Laboratory data

## ZnS (300 K)
Measured results
hole mobility: 10 cm²/(V s)

## GaP (F-43m, zincblende, high purity, 300 K)
Measured results
hole mobility: 150 cm²/(V s)

## Te
Measured results
hole mobility: 1200 cm²/(V s)

## GaN
Measured results
hole mobility: 50 cm²/(V s)

## C (Fd-3m, diamond, 298 K)
Measured results
hole mobility: 1400 cm²/(V s)

## IrSb3 (Im-3, polycrystal, 7.1e+18 carriers per cm³, skutterudite, p-type, as-prepared, 298 K)
Measured results
hole mobility: 1380 cm²/(V s)

## Si (undoped, 300 K)
Measured results
hole mobility: 450 cm²/(V s)

## Ge (film, 1e+16 carriers per cm³, p-type, 400 nm epitaxial layer on ultra-thin SOI, cyclic annealed, 1e8 cm-2 threading dislocations)
Measured results
hole mobility: 1200 cm²/(V s)

## InP (F-43m, film, 9e+17 carriers per cm³, sphalerite, Zn-doped epitaxial on InP:Fe, carriers is acceptor concentration)
Measured results
hole mobility: 97 cm²/(V s)

## Cu2O
Measured results
hole mobility: 57 cm²/(V s)

## Si (from conductivity measurements, 300 K)
Measured results
hole mobility: 505 cm²/(V s)

## CoAs3 (Im-3, polycrystal, 5.7e+17 carriers per cm³, skutterudite, hot-pressed, 99.6% dense, Hall, 298 K)
Measured results
hole mobility: 1316 cm²/(V s)

## Ba8.00Ga15.89Cu0.003Sn30.11 (I-43m, 1.8e+20 carriers per cm³, type-VIII clathrate, p-type, Hall, 300 K)
Measured results
hole mobility: 3.11 cm²/(V s)

## Sn (Fd-3m, grey, diamond)
Measured results
hole mobility: 2990 cm²/(V s)

## ZnTe (film, 2.5e+17 carriers per cm³, zincblende, polycrystalline, 1 at.% Cu, annealed 400 C, Hall, 298 K)
Measured results
hole mobility: 21 cm²/(V s)

## HgTe (F-43m, sphalerite)
Measured results
hole mobility: 100 cm²/(V s)

## CsPbBr3 (film, 5e+09 carriers per cm³, orthorhombic perovskite, close-space sublimed polycrystalline film, Hall)
Measured results
hole mobility: 0.013 cm²/(V s)

## GaP (highest experimental value, Hall, 77 K)
Measured results
hole mobility: 2000 cm²/(V s)

## Kr (solid, near triple point)
Measured results
hole mobility: 0.04 cm²/(V s)

## SN (polymeric (SN)x, semimetal, from magnetoresistance, along b, 4.2 K)
Measured results
hole mobility: 430 cm²/(V s)

## SiC (3C, maximum, 300 K)
Measured results
hole mobility: 40 cm²/(V s)

## ZnTe (film, 4.5e+17 carriers per cm³, zincblende, p-type, polycrystalline, 1 at.% Cu, annealed at 350 C, Hall, 298 K)
Measured results
hole mobility: 20 cm²/(V s)

## I (orthorhombic, along a, drift, 298 K)
Measured results
hole mobility: 2.3 cm²/(V s)

## SnTe (Fm-3m, NaCl type, 77 K)
Measured results
hole mobility: 1000 cm²/(V s)